composition, source, bond length [Å]
"C (hexagonal diamond, for C-C)", experimental, 1.54
"Al2Si4O10(OH)2 (P-1, pyrophyllite-1Tc, mean over AlO4(OH)2 octahedron, for Al-O)", experimental, 1.912
"BaUO3 (Pm-3m, perovskite, for Ba-O)", experimental, 3.11
Rb (for Rb-Rb), experimental, 4.88
"BaMnFeF7 (P21/c, mean of octahedron, for Fe-F)", experimental, 1.93
"CsMnCl3(H2O)2 (bridging Cl, for Mn-Cl)", experimental, 2.57
"In2.9Mo15Se19 (P63/m, shortest Mo-Mo distance, within Mo triangle, for Mo-Mo)", experimental, 2.654
"Cu2(AsO4)(OH) (olivenite, two short bonds, trigonal bipyramidal Cu site, for Cu-O)", experimental, 1.95
"SiO2 (mean metal-oxygen distance in coordination shell, for Si-O)", experimental, 1.61
"NH4HSO4 (P21/c, I, monoclinic, S(1)-O(4), protonated oxygen, for S-O)", experimental, 1.546
"Fe (foil, first shell, for Fe-Fe)", experimental, 2.47
"Mg1.8Fe0.2SiO4 (Pnma, olivine, mean over M1 and M2 octahedra, for (Mg,Fe)-O, 297 K)", experimental, 2.118
"Cd (to 6 neighbours in same close-packed layer, for Cd-Cd, 298 K)", experimental, 2.979
"K2PtCl6 (Fm-3m, K2PtCl6 type, for K-Cl)", experimental, 3.428
"Cu (Fm-3m, fcc, stated as at the melting point, for Cu-Cu)", experimental, 2.56
"InSb (for In-Sb, 300 K)", experimental, 2.8
"Ca0.997Mg0.769Fe0.221Mn0.013(CO3)2 (R-3, ankerite, for Ca-O)", experimental, 2.3781
"BiI3 (six equal bonds, for Bi-I)", experimental, 3.1
"Li3N (Li between the layers, two-coordinate, for Li-N)", experimental, 1.94
"CaS (Fm-3m, NaCl type, for Ca-S)", experimental, 2.843
"Rb(AmO2)(CO3) (mean of 12 neighbours, for Rb-O)", experimental, 3.06
"Ba5Sb3 (P63/mcm, Mn5Si3 type, for Ba-Sb)", experimental, 3.43
"V2O5 (Pmmn, orthorhombic, short vanadyl bond, for V-O)", experimental, 1.58
"ZrO2 (monoclinic, bond IId of ZrO7 polyhedron, for Zr-O)", experimental, 2.285
CdI2 (for Cd-I), experimental, 2.98
"EuPd3S4 (Pm-3n, powder, NaPt3O4 type, for Pd-S)", experimental, 2.36
"Na2CuF4 (equatorial, for Cu-F)", experimental, 1.91
"NpP (Fm-3m, NaCl type (B1), for Np-P)", experimental, 2.804
"Cu2OCl2 (2 short Cu-Cl bonds, for Cu-Cl)", experimental, 2.29
"Se (amorphous, cast sample, for Se-Se)", experimental, 2.34
"KH3(SeO4)2 (HSeO4 group, O coordinated by 2 metals only, for Se-O)", experimental, 1.597
"GaS (hexagonal, for Ga-Ga)", experimental, 2.48